Reported measurements

CuFe2O4 (double rutile chain structure) | measured | unit cell b = 10.69 Å, c = 3.02 Å
Th (Fm-3m, fcc) | measured | unit cell a = 5.07 Å
CoTi (Pm-3m, CsCl type) | measured | unit cell a = 3 Å
NaMnF4 (70 K) | measured | unit cell a = 5.76 Å, b = 4.89 Å, c = 5.75 Å
Ni10P3Sn (T1, Ni10P3Sn type, annealed at 850 C, multiphase sample) | measured | unit cell a = 7.66 Å
U (orthorhombic (α)) | measured | unit cell a = 2.85 Å, c = 4.96 Å
ZnGa2Se4 (defect chalcopyrite or defect stannite, 298 K) | measured | unit cell a = 5.48 Å, c = 10.9 Å
(Mn0.95Co0.05)25Si43 (P-4n2, 298 K) | measured | unit cell a = 5.52 Å, c = 108.95 Å